CdS (P63mc, wurtzite) was studied experimentally, and its unit cell equals a = 4.16 Å, c = 6.76 Å.

As measured, NdFeO3 (powder, orthorhombic perovskite, Pbnm setting) is found to have a unit cell of a = 5.45 Å, b = 5.59 Å, c = 7.77 Å.

ZnTe (diamond-like) was studied experimentally, and its unit cell equals a = 6.09 Å.

As measured, K(UO2)2(SO4)(OH)3(H2O) (zippeite) is found to have a unit cell of a = 8.76 Å, b = 13.99 Å, c = 17.73 Å.

Mn2Sb (tetragonal) was studied experimentally, and its unit cell equals a = 4.09 Å.

As measured, LaNi1.2Ga2.8 (I4/mmm, BaAl4 type) is found to have a unit cell of a = 4.27 Å, c = 10.2 Å.

As measured, SrBi2(Ta0.975W0.025)2O9 (ceramic, layered perovskite) is found to have a unit cell of a = 5.53 Å, b = 5.52 Å, c = 25.11 Å.

As measured, BI3 (powder, hexagonal) is found to have a unit cell of a = 7 Å, c = 7.46 Å.

MgB2O4(H2O)3 (pinnoite) was studied experimentally, and its unit cell equals a = 7.62 Å, c = 8.19 Å.

YbHg (Pm-3m, CsCl type) was studied experimentally, and its unit cell equals a = 3.73 Å.

As measured, Ba3Ge2O4Te3 (trigonal) is found to have a unit cell of a = 10.95 Å, c = 8.97 Å.

FeAlPO5 (monoclinic) was studied experimentally, and its unit cell equals a = 7.14 Å.

As measured, TiNi3 (P63/mmc, D0_24, 74.77 at.% Ni) is found to have a unit cell of a = 5.11 Å, c = 8.32 Å.

As measured, NiFe2O4 (Fd-3m, ceramic, spinel, quenched from 1570 K) is found to have a unit cell of a = 8.32 Å.

Cs4Ge4S10 (monoclinic) was studied experimentally, and its unit cell equals a = 15.71 Å, b = 15.86 Å, c = 9.49 Å.

FeS2 (marcasite) was studied experimentally, and its unit cell equals a = 4.44 Å, b = 5.42 Å, c = 3.39 Å.

As measured, Rb2ZrCl6 (Fm-3m, K2PtCl6 type (J1_1)) is found to have a unit cell of a = 10.2 Å.

Al0.77Sc0.23N (P63mc, film, wurtzite, epitaxial film on sapphire, after high-temperature annealing, 298 K) was studied experimentally, and its unit cell equals a = 3.23 Å, c = 5 Å.

NiP2 (NiP2 type, monoclinic, annealed at 700 C, with Ni5P4) was studied experimentally, and its unit cell equals c = 6.07 Å.

ThOs4As12 (Im-3, filled skutterudite) was studied experimentally, and its unit cell equals a = 8.52 Å.

As measured, KYbP2O7 (NaFeP2O7 (I) type) is found to have a unit cell of a = 7.54 Å, b = 10.82 Å, c = 8.54 Å.

CuP4O11 (triclinic) was studied experimentally, and its unit cell equals a = 9.19 Å, b = 9.25 Å, c = 10.52 Å.

As measured, Mn (γ, face-centred tetragonal, 298 K) is found to have a unit cell of a = 3.77 Å.

Ni0.592P0.046Sn0.362 (P63/mmc, Ni3Sn2 HT, InNi2 type, annealed at 850 C, composition by EPMA) was studied experimentally, and its unit cell equals a = 4.04 Å, c = 5.17 Å.

As measured, LaCu2 (P6/mmm, powder, AlB2 type) is found to have a unit cell of a = 4.35 Å, c = 3.81 Å.

Ti9Mn2Ru18B8 (P4/mbm, 298 K) was studied experimentally, and its unit cell equals a = 17.55 Å, c = 2.97 Å.

As measured, CeAl3(PO4)2(OH)6 (R-3m, florencite) is found to have a unit cell of a = 6.97 Å, c = 16.36 Å.

As measured, Y6Mn23H25 (Fm-3m, Th6Mn23 type) is found to have a unit cell of a = 12.84 Å.

As measured, KTiOAsO4 is found to have a unit cell of a = 13.1 Å.

Co (hcp) was studied experimentally, and its unit cell equals a = 2.51 Å, c = 4.07 Å.

SiC (87R) was studied experimentally, and its unit cell equals a = 3.08 Å, c = 219.1 Å.

UO2.20 (Fm-3m, fluorite) was studied experimentally, and its unit cell equals a = 5.43 Å.